As measured, UO2 (cubic) is found to have a melting point of 2800 °C.
As measured, NiO is found to have a melting point of 1949 °C.
As measured, Ni3S2 is found to have a melting point of 789 °C.
Al2Ba3O6 was studied experimentally, and its melting point equals 1616 °C.
As measured, InCl3 (sublimes from 300 C) is found to have a melting point of 586 °C.
As measured, Nb2N (hexagonal) is found to have a melting point of 2420 °C.
Cu (close packed cubic) was studied experimentally, and its melting point equals 1083 °C.
As measured, LaB6 (Pm-3m, approximate) is found to have a melting point of 2715 °C.
Al6Si2O13 (mullite) was studied experimentally, and its melting point equals 1820 °C.
As measured, ZrI4 (under elevated pressure) is found to have a melting point of 499 °C.
K3VCl6 was studied experimentally, and its melting point equals 720 °C.
As measured, Mo2C is found to have a melting point of 2565 °C.
As measured, Cr3Si (cubic, congruent) is found to have a melting point of 1770 °C.
As measured, Cs2NaLaI6 (doped with 5 mol% Ce3+) is found to have a melting point of 540 °C.
La(BrO3)3(H2O)9 was studied experimentally, and its melting point equals 37.7 °C.
Pr2(BrO3)6(H2O)18 (hexagonal) was studied experimentally, and its melting point equals 56.5 °C.